Measured properties

formula & method & band gap [eV] \\
\hline
CsBi4Te6 (approximate) & experiment & 0.08 \\
Ga0.27In0.73As0.60P0.40 & experiment & 0.95 \\
SbSI (paraelectric, indirect, light polarised parallel to c, indirect absorption edge analysis, along c, 297 K) & experiment & 1.82 \\
Zn0.78Cd0.22Se0.95Te0.05 (film, low temperature, epitaxial layer, photocurrent spectra) & experiment & 2.44 \\